{"formula": "InP", "source": "experimental", "breakdown field [MV/cm]": 0.6}
{"formula": "SiC (P63mc, film, 4H, peak field derived from 300 V breakdown of linearly graded p-n junction, same at 200-600 K)", "source": "experimental", "breakdown field [MV/cm]": 3}
{"formula": "BeO (ceramic)", "source": "experimental", "breakdown field [MV/cm]": 0.197}
{"formula": "SiO2 (amorphous, film, thin film)", "source": "experimental", "breakdown field [MV/cm]": 11}
{"formula": "Sc2O3 (film, at 5 mA/cm2, 40 nm grown at 600 C on n-GaN, defective single crystal)", "source": "experimental", "breakdown field [MV/cm]": 0.7}
{"formula": "GaSb (cubic)", "source": "experimental", "breakdown field [MV/cm]": 0.04}
{"formula": "Si (approximate, 298 K)", "source": "experimental", "breakdown field [MV/cm]": 0.3}
{"formula": "SiO2 (amorphous, film, deposited film, N2O flow 160 sccm, at 1 mA/cm2)", "source": "experimental", "breakdown field [MV/cm]": 7.7}
{"formula": "GaN (highest reported critical field)", "source": "experimental", "breakdown field [MV/cm]": 3.75}
{"formula": "Si3N4 (amorphous, film, laser CVD film, best electrical properties)", "source": "experimental", "breakdown field [MV/cm]": 8.8}
{"formula": "Ba0.3Sr0.7Zr0.18Ti0.82O3 (film, thin film without dead layer)", "source": "experimental", "breakdown field [MV/cm]": 5.4}
{"formula": "C (Fd-3m, film, diamond, boron-doped p-layer, Pt Schottky diode)", "source": "experimental", "breakdown field [MV/cm]": 3.1}